Values from experiment

- Be (P63/mmc, hexagonal close-packed): melting point (experimental) 1285 °C
- K3SmI6 (α): melting point (experimental) 544 °C
- LiDyF4 (incongruent): melting point (experimental) 820 °C
- Lu2SiO5 (Ce-doped scintillator): melting point (experimental) 2150 °C
- Ni2P (congruent): melting point (experimental) 1105 °C
- Tl4SnTe3 (tetragonal): melting point (experimental) 544 °C
- CdTe (maximum melting point, under own vapour pressure): melting point (experimental) 1092 °C
- TiBe12 (incongruent): melting point (experimental) 1593 °C